Q: What unit cell has been measured for Cr3Se4 (Cr3S4 type, body-centred I2/m cell)?
A: a = 6.32 Å, b = 3.62 Å, c = 11.77 Å.